Q: What Curie-Weiss temperature has been measured for NdNiSi2 (Cmcm, CeNiSi2 type)?
A: 8 K.